Measurements on Cu (initial differential heat, zero-coverage limit, for C2H2) yield a heat of adsorption of 19 kcal/mol.
By experiment, one obtains for C (graphite, butadiene; graphitized carbon black, isosteric, zero-coverage limit, for C4H6, 372 to 463 K) a heat of adsorption of 7.65 kcal/mol.
By experiment, one obtains for Mo (for O2) a heat of adsorption of 173 kcal/mol.
By experiment, one obtains for Ir ((111) face, fcc, for NO) a heat of adsorption of 20 kcal/mol.
Measurements on Re (per N atom relative to free atom, averaged, densest face, for N) yield a heat of adsorption of 144 kcal/mol.
Measurements on C (graphite, graphitized carbon black, isosteric, zero-coverage limit, for C2H6, 299.5 to 372 K) yield a heat of adsorption of 3.78 kcal/mol.
Measurements on Mo (chemisorption, approximate, for H2) yield a heat of adsorption of 40 kcal/mol.
Measurements on Ir (Fm-3m, (111) face, fcc, for CO) yield a heat of adsorption of 34 kcal/mol.
Measurements on Ni (approximate, independent of coverage, for H2, 273 K) yield a heat of adsorption of 19.5 kcal/mol.
By experiment, one obtains for Pd ((100) face, M-H bond energy, relative to free H atoms, derived from H2 desorption energy, for H) a heat of adsorption of 64 kcal/mol.
Measurements on W ((100) face, bond energy relative to gaseous O atom, for O) yield a heat of adsorption of 136 kcal/mol.
By experiment, one obtains for Ni (for C2H4) a heat of adsorption of 58 kcal/mol.
By experiment, one obtains for Ti (film, initial value, falls with coverage, for H2, 77 K) a heat of adsorption of 27.5 kcal/mol.
By experiment, one obtains for Pt ((210) face, initial, low coverage (maximum value), for Xe) a heat of adsorption of 7.2 kcal/mol.
Measurements on YbCl2 (physisorption, 20 to 80 C, approximate, nearly coverage independent, for HCl) yield a heat of adsorption of 4.5 kcal/mol.
By experiment, one obtains for W (initial differential heat, zero-coverage limit, for C2H4) a heat of adsorption of 102 kcal/mol.
Measurements on C (powder, graphite, graphitized carbon black, zero-coverage limit, for Ar, 140.6 to 240 K) yield a heat of adsorption of 2.31 kcal/mol.
Measurements on Rh (film, for H2, 298 K) yield a heat of adsorption of 28 kcal/mol.
Measurements on Pd ((111) face, bond energy per adsorbed atom, for O) yield a heat of adsorption of 87 kcal/mol.
By experiment, one obtains for W ((111) face, desorption energy, alpha state, molecular adsorption, for N2, 220 K) a heat of adsorption of 16 kcal/mol.
By experiment, one obtains for Pt ((111) face, atop site, for CO) a heat of adsorption of 34.6 kcal/mol.
By experiment, one obtains for Fe ((111) face, low coverage, per adsorbed atom, for H) a heat of adsorption of 62 kcal/mol.
By experiment, one obtains for Ni ((111) face, low coverage, per adsorbed atom, for H) a heat of adsorption of 63 kcal/mol.
By experiment, one obtains for W (physical adsorption, for Ar) a heat of adsorption of 1.9 kcal/mol.